Take the band gap of Zn3Pb3TeP2O14 to be 4.9 eV. The band gap in BaZn(TeO3)Cl2 amounts to around 4.48 eV.